Laboratory data

| composition | activation energy of diffusion [kJ/mol], experimental |
|---|---|
| Al2O3 (preannealed, in vacuum, for O) | 787 |
| Al0.9889Mg0.0111 (polycrystal, for Zn, 688 to 848 K) | 122 |
| Zr (protium, absence of trapping, for H) | 45 |
| Cr0.51Fe0.49 (polycrystal, for Fe, 1313 to 1673 K) | 312 |
| Ag (for Fe, 1073 to 1205 K) | 205 |
| Fe (Im-3m, polycrystal, α, paramagnetic, for Co, 1044 to 1177 K) | 286 |
| V (bcc, for C) | 114 |
| Fe0.6Pt0.4 (polycrystal, for Pt, 1053 to 1693 K) | 290 |
| Ag (first term of two-exponential fit, for Ag, 550 to 1228 K) | 171 |
| CrFeCoNi (fcc, tracer diffusion, for Fe) | 303 |
| Fe (γ, chemical diffusion, solid solution range, for P, 1523 to 1623 K) | 292 |
| V (polycrystal, for V, 1578 to 1888 K) | 389 |
| Fe (for P, 1553 to 1623 K) | 292 |
| Cr0.143Ni0.857 (polycrystal, for Cr, 1223 to 1473 K) | 294 |
| Fe (fcc, for C) | 143 |
| Zn (for Ga, along c, 513 to 676 K) | 77 |
| Co0.89Ni0.11 (for Co, 1436 to 1666 K) | 290 |
| Mn0.01Zr0.99 (polycrystal, for Zr, 1173 to 1473 K) | 117 |
| MgO (for O, 1363 to 1693 K) | 252 |
| Th (Fm-3m, α (fcc), for O) | 205 |
| Zr0.98Sn0.02 (β, 2.6 wt% Sn, N solid solution range, for N, 1373 to 1803 K) | 129 |
| P (α, self-diffusion, plastic crystal, for P) | 114 |
| Pt (for O, 1708 to 1777 K) | 326 |
| Co0.4Fe0.6 (fcc, interdiffusion, for Co-Fe, 1273 to 1673 K) | 216 |